Measured properties

formula, source, band gap [eV]
"C (lightly doped, 300 K)", measured, 5.3
CdS (greenockite), measured, 2.58
"GaSb (undoped, 300 K)", measured, 0.68
Sc2S3, measured, 2.8
"C (diamond, near room temperature)", measured, 5.47
"GaN (F-43m, zincblende, direct)", measured, 3.3
Si (300 K), measured, 1.11
"CuGaSe2 (film, lowest critical point, ellipsometry, 298 K)", measured, 1.69
"P (black, orthorhombic, 0 K)", measured, 0.33
Tl4GeSe4, measured, 1.6
AlP (indirect), measured, 2.5
"GaAs (F-43m, zincblende, direct, 300 K)", measured, 1.43
GaP (300 K), measured, 2.26
"Si (indirect, absorption edge, 298 K)", measured, 1.12
InP (300 K), measured, 1.35
"Bi2O3 (β, tetragonal)", measured, 2.58